Reported measurements

Task: give the experimental result for MgB2 (polycrystal, onset, spark plasma sintered, minor MgO).
Answer: superconducting temperature 38 K

Q: What superconducting temperature has been measured for Au5Ba (P6/mmm, D2d)?
A: 0.7 K.

Q: What superconducting temperature has been measured for MgB2 (approximate, rounded value)?
A: 40 K.

Q: What superconducting temperature has been measured for V3Pd (Pm-3n, A-15, approximate composition)?
A: 0.08 K.

Q: What superconducting temperature has been measured for V3Ga (representative value, depends on fabrication)?
A: 15 K.

Q: What superconducting temperature has been measured for Lu2O2Bi (I4/mmm, polycrystal, ThCr2Si2 type, excess oxygen incorporated using CaO, impure sample)?
A: 2.2 K.

Q: What superconducting temperature has been measured for LuRh5?
A: 0.49 K.

Task: give the experimental result for NaAlSi0.668Ge0.332 (P4/nmm, anti-PbFCl type).
Answer: superconducting temperature 5.6 K

Task: give the experimental result for TiN.
Answer: superconducting temperature 5.5 K

Task: give the experimental result for (Pb0.5Cu0.5)(Sr0.8975Eu0.1025)2(Eu0.75Ce0.25)2Cu2O9.23 (ceramic, (Pb/Cu)-1222, onset, as sintered).
Answer: superconducting temperature 24 K

Q: What superconducting temperature has been measured for Mg0.70Zn0.24Ga0.06 (amorphous)?
A: 0.13 K.

Task: give the experimental result for UCoGe (Pnma, TiNiSi type, annealed, RRR 30).
Answer: superconducting temperature 0.65 K